As measured, BaAl3(AsO4)(AsO3OH)(OH)6 (arsenogorceixite) is found to have a unit cell of a = 7.1 Å, c = 17.39 Å.
Nb3Pt (Pm-3n, A15) was studied experimentally, and its unit cell equals a = 5.153 Å.
Ca2SiO4 (P63mc, α) was studied experimentally, and its unit cell equals a = 5.47 Å, c = 7.23 Å.
TaCr2 (P63/mmc, C14) was studied experimentally, and its unit cell equals a = 4.95 Å.
HCl (α, face-centred orthorhombic, deuterated (DCl), 92.4 K) was studied experimentally, and its unit cell equals a = 5.082 Å, b = 5.41 Å, c = 5.826 Å.
As measured, LaNbO4 (powder, monoclinic) is found to have a unit cell of a = 5.566 Å, b = 11.524 Å, c = 5.203 Å.
As measured, Ga0.6Bi1.8Fe0.6SbO7 (Fd-3m, pyrochlore) is found to have a unit cell of a = 10.424 Å.
As measured, Cu2(OH)3Cl (II α, setting with c as layer stacking axis) is found to have a unit cell of a = 5.65 Å, c = 5.73 Å.
Sr4Tl2O7 (P42nm, tetragonal, related to K2NiF4) was studied experimentally, and its unit cell equals a = 5.006 Å, c = 18.7 Å.
As measured, Ce3AlN (cubic, nitrogen-deficient) is found to have a unit cell of a = 5.008 Å.
ScSb (Fm-3m, NaCl type) was studied experimentally, and its unit cell equals a = 5.859 Å.
As measured, TiAl3 (I4/mmm, D0_22) is found to have a unit cell of a = 3.84 Å, c = 8.58 Å.